By experiment, one obtains for NdMnO3 (perovskite, ordering of Mn moments) a Néel temperature of 85 K.
By experiment, one obtains for KNiF3 (Pm-3m, cubic perovskite) a Néel temperature of 246 K.
Measurements on La2CoO4 (K2NiF4 type) yield a Néel temperature of 275 K.
Measurements on LiCuVO4 (approximate, three-dimensional spiral order) yield a Néel temperature of 2.5 K.